Measured properties

In the laboratory, TiO2 (I41/amd, film, anatase, N-doped, indirect allowed transition, Tauc plot) shows an optical gap of 3.02 eV.
According to lab measurements, Sb7S8Br2(AlCl4)3 (P212121, absorption edge, approximate, optical absorption spectroscopy) has an optical gap of 2.03 eV.
According to lab measurements, LiZnP (F-43m, half-Heusler) has an optical gap of 2.04 eV.
According to lab measurements, Cr2O3 (crystalline) has an optical gap of 3.3 eV.
According to lab measurements, BN (amorphous, film, non-crystalline CVD film from decaborane and ammonia) has an optical gap of 5.9 eV.
In the laboratory, ZnSe shows an optical gap of 2.9 eV.
According to lab measurements, HgGa2S4 (if interpreted as direct transitions, unpolarized absorption edge) has an optical gap of 2.84 eV.
In the laboratory, Ag0.17In0.17Zn1.66S2 (solid solution of ZnS and AgInS2) shows an optical gap of 2.4 eV.
According to lab measurements, AgInSe2 has an optical gap of 1.18 eV.
According to lab measurements, Pb(Mg0.33Nb0.67)0.66Ti0.34O3 (film, approximate, onset of imaginary permittivity, valence EELS) has an optical gap of 3.5 eV.
In the laboratory, BiTeI (indirect edge, includes participating phonon energy, absorption edge, 295 K) shows an optical gap of 0.45 eV.
In the laboratory, Cu3BiS3 (approximate value) shows an optical gap of 1.45 eV.
In the laboratory, InGaZnO4 (amorphous, film, sputtered from 1:1:1 target, annealed in air at 150 °C, Tauc plot) shows an optical gap of 3.04 eV.
In the laboratory, Ti0.95Zr0.05O2 (P42/mnm, ceramic, rutile, diffuse reflectance Tauc plot) shows an optical gap of 2.81 eV.
In the laboratory, CdS (film, hexagonal, annealed 1 h in air at 350 C, trace CdO, transmittance derivative maximum) shows an optical gap of 2.43 eV.
According to lab measurements, Mg0.95Co0.05TiO3 (film, approximate, sputtered film) has an optical gap of 4.16 eV.